Experimental results

Task: give the experimental result for MgO (cubic).
Answer: static permittivity 9.6

Task: give the experimental result for GaP (cubic).
Answer: static permittivity 11

Q: What static permittivity has been measured for LiF (100 Hz to 10 GHz, 298 K)?
A: 9.

Q: What static permittivity has been measured for La2BaZnO5 (ceramic, at microwave frequency)?
A: 20.

Task: give the experimental result for KH2AsO4 (in the basal plane, 298 K).
Answer: static permittivity 60

Q: What static permittivity has been measured for C (Fd-3m, diamond, CVD)?
A: 5.7.

Task: give the experimental result for (La0.6667TiO3)0.8(LaAlO3)0.2 (ceramic, perovskite, at microwave frequency).
Answer: static permittivity 54

Q: What static permittivity has been measured for K0.47Na0.47Li0.06Nb0.94Sb0.06O3 (ceramic, at 10 kHz, sintered ceramic)?
A: 708.